Reported measurements

When CaN2O2(H2O)4 (298 K) is measured, the density is 1.834 g/cm³.

When CuPbBi7S12 (orthorhombic, calculated from X-ray cell) is measured, the density is 6.9 g/cm³.

When Al36.2O54.6Ti9.2 (amorphous, film, as-deposited by electron-beam evaporation) is measured, the density is 3.2 g/cm³.

When Nb2O5 (given as specific gravity) is measured, the density is 4.6 g/cm³.

Researchers measured Pb3O4 (minium) and found that its density is 9.05 g/cm³.

When Co3C (Pnma, Fe3C type) is measured, the density is 8.07 g/cm³.

Researchers measured SiC (moissanite, synthetic, given as specific gravity) and found that its density is 3.22 g/cm³.

Researchers measured MgCl2(H2O)6 (bischofite, calculated from X-ray cell) and found that its density is 1.585 g/cm³.

When CuAl (body-centered orthorhombic) is measured, the density is 5.13 g/cm³.

Researchers measured CaSi (orthorhombic, 298 K) and found that its density is 2.39 g/cm³.

When NiAs2 (rammelsbergite, 299 K) is measured, the density is 7.088 g/cm³.

When K2Sn2S8 (monoclinic, calculated from the measured cell) is measured, the density is 2.95 g/cm³.

Researchers measured Zr2InC (P63/mmc, theoretical density from lattice parameters) and found that its density is 7.1 g/cm³.

When Ag (ccp, 293 K) is measured, the density is 10.5 g/cm³.

Researchers measured Ag (unannealed, 283 K) and found that its density is 10.458 g/cm³.

Researchers measured MnTiO3 (LiNbO3 structure (MnTiO3-II)) and found that its density is 4.68 g/cm³.

Researchers measured CsCl (Pm-3m, CsCl type, X-ray density, 286 K) and found that its density is 3.991 g/cm³.

Researchers measured CuSO4 (chalcocyanite, calculated from the cell) and found that its density is 3.89 g/cm³.

When C (diamond, specific gravity, rounded) is measured, the density is 3.5 g/cm³.

Researchers measured Tb (α', orthorhombic, 220 K) and found that its density is 8.219 g/cm³.

When ZrC (Fm-3m, NaCl type, theoretical density) is measured, the density is 6.63 g/cm³.

When BaSnF4 (P4/nmm, tetragonal) is measured, the density is 5.15 g/cm³.

When K3Bi is measured, the density is 2.98 g/cm³.

When Al2O3 (1300 K) is measured, the density is 3.883 g/cm³.

When PbCu(SO4)(OH)2 (P21/m, linarite, calculated from X-ray cell) is measured, the density is 5.315 g/cm³.

When Ag2Te (III, hessite, monoclinic, natural mineral, 298 K) is measured, the density is 8.405 g/cm³.

Researchers measured ZrO2 (P42/nmc, tetragonal, calculated from lattice parameters) and found that its density is 6.1 g/cm³.

Researchers measured Ca3Fe2Si3O12 (Ia-3d, demantoid garnet, from specific gravity) and found that its density is 3.84 g/cm³.

Researchers measured Rb2Se(S2O3)2(H2O)1.5 (Pbcn, orthorhombic) and found that its density is 2.76 g/cm³.

Researchers measured Ho2S3 and found that its density is 6.06 g/cm³.

When Pt (initial density of shock-test samples) is measured, the density is 21.4 g/cm³.

Researchers measured H2O (ice, solid at melting point, 273.15 K) and found that its density is 0.9173 g/cm³.